Laboratory data

compound	heat capacity (experimental) [J/(mol K)]
Cd (293 K)	26